## Th0.977Ca0.023O1.977 (ceramic, ThO2 + 0.5 wt% CaO, sintered; from Young's modulus and Poisson's ratio, 298 K)
Experimental results
bulk modulus: 181.9 GPa

## BaTe (8-coordinate, high-pressure phase)
Experimental results
bulk modulus: 27.5 GPa

## LiH (polycrystal, isothermal, 6Li isotope, Born-Mayer fit, 298 K)
Experimental results
bulk modulus: 35.3 GPa

## Cu (zero temperature)
Experimental results
bulk modulus: 142 GPa